composition, source, refractive index
"KH2PO4 (at 404.7 nm, tetragonal, in the basal plane, 298 K)", lab-measured, 1.5235
"BaTiO3 (tetragonal, just below the Curie point, along c)", lab-measured, 2.38
"KCa2AlBe2Si12O30(H2O)0.5 (at 589 nm, milarite, in the basal plane)", lab-measured, 1.532
"Al4C3 (at 700 nm, thin-film databook value)", lab-measured, 2.75
"ZnS (polycrystal, at 10600 nm, standard CVD)", lab-measured, 2.19
"Si (at 1200 nm, 100 K)", lab-measured, 3.4845
"Sr(AlO2)2 (at 589 nm, least principal value)", lab-measured, 1.649
"PbSe (at 3000 nm, average of several specimens)", lab-measured, 4.59